{"formula": "SnF4", "source": "experimental", "density [g/cm³]": 4.75}
{"formula": "TiN (cubic, 293 K)", "source": "experimental", "density [g/cm³]": 5.4}
{"formula": "YBa2(Cu0.95Zn0.05)3O7 (Pmmm)", "source": "experimental", "density [g/cm³]": 6.39}
{"formula": "PbSnSeS2 (orthorhombic)", "source": "experimental", "density [g/cm³]": 6.41}
{"formula": "Zn0.84Mg0.16Fe(SO4)2(OH)(H2O)7 (P21/c, zincobotryogen, X-ray density, 293 K)", "source": "experimental", "density [g/cm³]": 2.277}
{"formula": "FeCr2S4 (Fd-3m, daubréelite)", "source": "experimental", "density [g/cm³]": 3.842}
{"formula": "La (printed as specific gravity)", "source": "experimental", "density [g/cm³]": 6.16}
{"formula": "FeO (Fm-3m, rock salt, typically iron-deficient Fe0.90O to Fe0.96O)", "source": "experimental", "density [g/cm³]": 5.7}
{"formula": "Ag (Fm-3m, fcc, 293 K)", "source": "experimental", "density [g/cm³]": 10.47}
{"formula": "SiO2 (ceramic)", "source": "experimental", "density [g/cm³]": 2.63}
{"formula": "Hg0.8Cd0.2Te (F-43m, zincblende, 300 K)", "source": "experimental", "density [g/cm³]": 7.63}
{"formula": "CaTiO3 (perovskite, specific gravity)", "source": "experimental", "density [g/cm³]": 4.107}